Reported measurements

When AlN ((0001) face, with GaN) is measured, the size of the conduction band offset is 2.4 eV. When Al2O3 (ALD Al2O3, with Al0.25Ga0.75N, Al2O3's edge is higher) is measured, the size of the conduction band offset is 1.8 eV.